Task: give the experimental result for K4P2O7(H2O)3 (listed as specific gravity).
Answer: density 2.3 g/cm³

Q: What density has been measured for BaSe3 (P-421m, powder, BaS3 type)?
A: 5.5 g/cm³.

Q: What density has been measured for ZnFe4(SO4)6(OH)2(H2O)18 (zincocopiapite)?
A: 2.2 g/cm³.

Q: What density has been measured for Zn3(PO4)2(H2O)4 (parahopeite)?
A: 3.3 g/cm³.

Task: give the experimental result for HCl (rhombic, 81 K).
Answer: density 1.5 g/cm³

Q: What density has been measured for TiO2 (P42/mnm, rutile, calculated from X-ray cell, 298 K)?
A: 4.2 g/cm³.

Q: What density has been measured for HgS (cinnabar, natural)?
A: 8.1 g/cm³.

Task: give the experimental result for S4N4H4 (Pnma, orthorhombic).
Answer: density 1.9 g/cm³

Task: give the experimental result for PbCO3 (orthorhombic).
Answer: density 6.6 g/cm³

Q: What density has been measured for ZnS (300 K)?
A: 4.1 g/cm³.

Task: give the experimental result for MgO (ceramic, given as specific gravity).
Answer: density 3.6 g/cm³

Q: What density has been measured for MnHAsO4(H2O) (P21/c, krautite, calculated from X-ray cell)?
A: 3.3 g/cm³.

Task: give the experimental result for KCeGeSe4 (monoclinic, calculated from X-ray cell).
Answer: density 4.6 g/cm³

Task: give the experimental result for ZnS (F-43m, sphalerite, X-ray density).
Answer: density 4.1 g/cm³

Task: give the experimental result for CuCrSnSe4 (cubic, directly measured density).
Answer: density 5.9 g/cm³

Task: give the experimental result for PaCl5 (monoclinic, 298 K).
Answer: density 3.7 g/cm³

Task: give the experimental result for Al2O3 (ceramic, 99% purity).
Answer: density 3.9 g/cm³

Q: What density has been measured for Fe0.947O (wüstite)?
A: 5.7 g/cm³.

Task: give the experimental result for MnO2 (pyrolusite).
Answer: density 5.2 g/cm³

Task: give the experimental result for Mn (α (bcc), 293 K).
Answer: density 7.4 g/cm³

Q: What density has been measured for MgCl2 (293 K)?
A: 2.3 g/cm³.

Task: give the experimental result for Na2.4U1.6F8.8 (Fm-3m, α, disordered fluorite type, X-ray density).
Answer: density 5.7 g/cm³

Q: What density has been measured for HgTlAsS3 (christite, directly measured)?
A: 6.2 g/cm³.

Task: give the experimental result for CaTiO3 (perovskite, natural mineral, 3.0 wt% rare-earth oxides, 1.2% Nb2O5).
Answer: density 4.1 g/cm³